Laboratory data

formula	unit cell (measured)
C3N4 (film, α)	a = 6.37 Å, c = 4.65 Å